{"formula": "NaBiO3 (diffuse reflectance)", "source": "measured", "optical gap [eV]": 2.6}
{"formula": "Si (film, polycrystalline, hydrogenated, hot-wire CVD film, indirect, sqrt(alpha) versus E plot)", "source": "measured", "optical gap [eV]": 1.1}
{"formula": "TiO2 (film, anatase, N-doped, indirect allowed transition, Tauc plot)", "source": "measured", "optical gap [eV]": 3.02}
{"formula": "BiOBr (powder, from absorption edge wavelength, nanosheets 20-30 nm thick, UV-Vis diffuse reflectance, 298 K)", "source": "measured", "optical gap [eV]": 2.78}